formula, source, Debye temperature [K]
Ba8Ga16Ge30 (calorimetric), measured, 288